diindium trisulfide (In₂S₃)
Bandgap: 2.0 eV

La₃In
Bandgap: 0 eV